Reported measurements

Researchers measured BaCO3 (1s, C1s at 285.0 eV, for O) and found that its core-level binding energy is 531.1 eV.

Researchers measured Na2TeO4 (4d, for Te) and found that its core-level binding energy is 44 eV.

When CoOOH (2p1/2, for Co) is measured, the core-level binding energy is 794.9 eV.

Researchers measured KBr (powder, 2p3/2, relative to vacuum, charging-corrected with C 1s = 290.0 eV, for K) and found that its core-level binding energy is 298.3 eV.

Researchers measured KAl2(AlSi3O10)(OH)2 (muscovite, 1s, vacuum cleaved, C 1s at 284.8 eV, for O) and found that its core-level binding energy is 533.2 eV.

When LiNbO3 (R3c, 3d3/2, Ti-diffused surface after Ar+ etching, C1s = 284.58 eV, for Nb) is measured, the core-level binding energy is 210.18 eV.

When Rh2O3 (1s, C 1s set at 284.9 eV, for O) is measured, the core-level binding energy is 530 eV.

Researchers measured TaC0.85 (disordered, 1s, for C) and found that its core-level binding energy is 283.05 eV.

Researchers measured La0.80Sr0.20CrO3 (3d5/2, C 1s at 284.8 eV, for La) and found that its core-level binding energy is 834.2 eV.

When ZnO (2p3/2, referenced to adventitious C 1s at 284.9 eV, for Zn) is measured, the core-level binding energy is 1022 eV.

When KBF4 (3p, charging-corrected, relative to vacuum, for K) is measured, the core-level binding energy is 23.1 eV.

When Li2CO3 (film, 1s, component of mixed surface layer on Li, LiPF6 electrolyte, for O) is measured, the core-level binding energy is 533 eV.

Researchers measured SrMn0.98Fe0.02O3 (P63/mmc, powder, hexagonal, 2p1/2, Fe3+, for Fe) and found that its core-level binding energy is 725.8 eV.

Researchers measured TiO2 (film, 1s, UV-treated film with oxygen vacancies, for O) and found that its core-level binding energy is 530.13 eV.

Researchers measured KI (3d5/2, relative to conduction band bottom, for I) and found that its core-level binding energy is 622.3 eV.

When Yb2O3 (4d5/2, for Yb) is measured, the core-level binding energy is 184.2 eV.

When Si ((111) face, 2p, n-type, high surface sensitivity, electron accumulation layer at surface, for Si) is measured, the core-level binding energy is 99.72 eV.

When K4W(CN)8 (3d5/2, for W) is measured, the core-level binding energy is 1807.5 eV.

Researchers measured In2O3 (film, O 1s; in thin mixed surface film on InP, for O) and found that its core-level binding energy is 531 eV.

When Al2O3 (film, 2p, 1.2 nm interlayer in HfO2 gate stack on Si, shifted by interface dipole and band bending, for Al) is measured, the core-level binding energy is 75.56 eV.

When Bi (5d5/2, for Bi) is measured, the core-level binding energy is 24 eV.

Researchers measured FeS2 (S 2p, fitted component in leach residue, for S) and found that its core-level binding energy is 162.68 eV.

When K2Pt(CN)6 (4f7/2, for Pt) is measured, the core-level binding energy is 76.2 eV.

When LaMnO3 (powder, perovskite, La 3d, lower-energy peak of two; La-deficient (La/Mn 0.91), for La) is measured, the core-level binding energy is 834.3 eV.

When ZrVCr (3d, relative to Fermi level, for Zr) is measured, the core-level binding energy is 178.2 eV.

When Al (film, Al 2p, for Al) is measured, the core-level binding energy is 72.4 eV.

When Cu2O (film, 2p1/2, layer on TiO2 nanorods annealed at 200 C, for Cu) is measured, the core-level binding energy is 952.4 eV.

Researchers measured Zn (3s, relative to vacuum level (work function added), for Zn) and found that its core-level binding energy is 144.18 eV.

When MnO (O 1s, for O) is measured, the core-level binding energy is 529.8 eV.

When SiO2 (O 1s, silica in rice husk ash, approximate, for O) is measured, the core-level binding energy is 532.5 eV.

When KBr (3s, for Br) is measured, the core-level binding energy is 257 eV.

When Ba0.9Sr0.1Mn0.7Cu0.3O3 (Mn 2p3/2, deconvoluted Mn(IV) component, nominal composition, for Mn) is measured, the core-level binding energy is 642.3 eV.